composition	microindentation hardness (experimental) [GPa]
TiB2 (ceramic, 0.1 kg load, >97% dense)	29
C (diamond, probable value of compiled data)	100
Si (300 K)	11
OsSi2 (1 N load)	14
HfC (cubic face-centered)	28
MoSi2 (film, tetragonal, 50 g load, diffusion coating)	16
W2C (50 g load)	20
Cu2SnS3 (298 K)	2.8
HfC	26
BN (ceramic, h-BN)	2
(ZrO2)0.9(Y2O3)0.1 (ceramic, dense, approximate value)	14
HfB2 (load 0.3 N, 298 K)	28
TiB2 (hexagonal)	29
WB2	26
AlSb	4
C (Fd-3m, diamond)	99
W2C (hexagonal)	14
Ta3B4 (load 0.5 N, 298 K)	33
Be17Nb2 (polycrystal, rhombohedral, 296 K)	15
ZnGeAs2 (chalcopyrite)	6.8
ZnS	2.8
Al2O3 (ceramic)	22
BN ((111) face, cubic)	46
Si	11
ZrB2 (load 1 N, 298 K)	18
Ga2O3 (C2/m, (001) face, β)	8.9
MgO (load 0.49 N)	11
Se (amorphous)	0.41